Laboratory data

Pb0.92La0.08(Zr0.65Ti0.35)0.98O3 was studied experimentally, and its piezoelectric coefficient d33 equals 682 pC/N.
Bi4Ti2.965(Cu0.3333Sb0.6667)0.035O12 (ceramic, 298 K) was studied experimentally, and its piezoelectric coefficient d33 equals 24.5 pC/N.
CsNO3 (sign convention uncertain) was studied experimentally, and its piezoelectric coefficient d33 equals 0.5 pC/N.
As measured, Bi0.44Na0.44Ba0.12TiO3 (ceramic, poled) is found to have a piezoelectric coefficient d33 of 126 pC/N.
Na0.465Bi0.465Ba0.07TiO3 (ceramic, poled, solid-state reaction) was studied experimentally, and its piezoelectric coefficient d33 equals 102 pC/N.
ZnO (film, c-axis oriented sputtered film, 1 um thick, 300 K) was studied experimentally, and its piezoelectric coefficient d33 equals 14.4 pC/N.
As measured, Ba0.9Ce0.1Bi8Ti7O27 (ceramic, Aurivillius intergrowth) is found to have a piezoelectric coefficient d33 of 20.6 pC/N.
As measured, PbTi0.3724Zr0.5194V0.0882Cd0.01W0.01O3 (ceramic, poled) is found to have a piezoelectric coefficient d33 of 185 pC/N.
Bi0.47Na0.47Ba0.06TiO3 (film, thin film on substrate) was studied experimentally, and its piezoelectric coefficient d33 equals 94 pC/N.
Pb(Zr0.384Ti0.416Zn0.02613Ni0.00653Li0.0105Mn0.02Nb0.12315Sb0.01368)O3 (ceramic, sintered 1200 C) was studied experimentally, and its piezoelectric coefficient d33 equals 330 pC/N.
K0.5Na0.5NbO3 (ceramic, approximate, undoped, poled only by P-E loop measurement, 298 K) was studied experimentally, and its piezoelectric coefficient d33 equals 100 pC/N.
As measured, LiNbO3 (trigonal 3m, 298 K) is found to have a piezoelectric coefficient d33 of 6 pC/N.